Laboratory data

Task: give the experimental result for Ti (polycrystal, commercially pure, sintered 1200 °C for 6 h).
Answer: Young's modulus 94.4 GPa

Q: What Young's modulus has been measured for Be (P63/mmc, polycrystal, hcp, vacuum hot-pressed powder, isotropic, 298 K)?
A: 306 GPa.

Q: What Young's modulus has been measured for Ti (commercially pure, grade 1, 298 K)?
A: 103 GPa.

Task: give the experimental result for MgO (along [100], 298 K).
Answer: Young's modulus 248.2 GPa